[experimental] Y2O3 (ceramic, 298 K): hardness = 7.2 GPa